Laboratory data

WF6 was studied experimentally, and its melting point equals 2.5 °C.

As measured, Na2Th(WO4)3 is found to have a melting point of 1010 °C.

UNi5 was studied experimentally, and its melting point equals 1350 °C.

As measured, K (Im-3m, A2 (bcc)) is found to have a melting point of 63 °C.

Cs3Dy(SO4)3 (incongruent) was studied experimentally, and its melting point equals 962 °C.

As measured, TiAu is found to have a melting point of 1490 °C.

As measured, MoB12 (hexagonal) is found to have a melting point of 2020 °C.

BaSO4 (orthorhombic) was studied experimentally, and its melting point equals 1580 °C.

As measured, TeF6 is found to have a melting point of -36 °C.

PbSe (maximum melting point of phase diagram) was studied experimentally, and its melting point equals 1080 °C.

As measured, Te (hexagonal) is found to have a melting point of 450 °C.

CsI (cubic, Tl-doped scintillator) was studied experimentally, and its melting point equals 621 °C.

As measured, Cu2SnTe3 (ZnS type) is found to have a melting point of 411 °C.

CuGaSe2 (I-42d, chalcopyrite) was studied experimentally, and its melting point equals 1040 °C.

As measured, Ca3Li0.3Nb1.8Ga2.9O12 (Ia-3d, ceramic, garnet, approximate) is found to have a melting point of 1450 °C.

H2S was studied experimentally, and its melting point equals -86 °C.

Pt (Fm-3m, fcc) was studied experimentally, and its melting point equals 1770 °C.

As measured, Pt0.831Pd0.169 (liquidus, 10 wt% Pd) is found to have a melting point of 1760 °C.

ZrBr4 (sublimes at 357 C) was studied experimentally, and its melting point equals 450 °C.

ZrO2 (in He) was studied experimentally, and its melting point equals 2710 °C.

As measured, FeCr2O4 is found to have a melting point of 2200 °C.

IrF5 (monoclinic) was studied experimentally, and its melting point equals 104 °C.

Hf5Si4 (incongruent) was studied experimentally, and its melting point equals 2320 °C.

CsNO3 was studied experimentally, and its melting point equals 404 °C.